- BaI2 (orthorhombic): standard entropy (lab-measured) 167 J/(mol K)